Q: What unit cell has been measured for Co(NH3)6Cl2 (J1_1 type)?
A: a = 10.12 Å.

Task: give the experimental result for Eu2Si2O7 (triclinic, triclinic, alpha 91.65, beta 92.24, gamma 90.44 deg).
Answer: unit cell a = 8.52 Å, b = 12.85 Å, c = 5.38 Å

Q: What unit cell has been measured for BaTiO3 (tetragonal, 403 K)?
A: a = 4 Å, c = 4.02 Å.

Task: give the experimental result for Cs2PbI2Cl2 (I4/mmm, 293 K).
Answer: unit cell a = 5.64 Å, b = 5.64 Å, c = 18.88 Å

Q: What unit cell has been measured for Mo16N7 (tetragonal)?
A: a = 8.41 Å, c = 8.05 Å.

Q: What unit cell has been measured for BaYFeCuO5 (P4mm, powder, oxygen-deficient perovskite, tetragonal)?
A: a = 3.89 Å.

Task: give the experimental result for Ni12P5 (LT, as-cast multiphase sample, 0.1-0.2 at.% Sn).
Answer: unit cell c = 5.07 Å

Q: What unit cell has been measured for VSe2 (along c)?
A: c = 6.1 Å.

Task: give the experimental result for Ag0.973Sb0.027 (1939 angstrom, possibly kX, 291 K).
Answer: unit cell a = 4.09 Å

Q: What unit cell has been measured for Dy4S3(Si2O7) (tetragonal)?
A: c = 13.6 Å.

Q: What unit cell has been measured for MnAl2Si2O6(OH)4 (carpholite)?
A: a = 13.71 Å, b = 20.08 Å, c = 5.11 Å.

Task: give the experimental result for Ca2Si (C23 (PbCl2 type)).
Answer: unit cell a = 7.67 Å, b = 4.8 Å, c = 9 Å